Laboratory data

| composition | refractive index, lab-measured |
|---|---|
| RbClO4 (at 656 nm, orthorhombic, greatest principal value) | 1.4715 |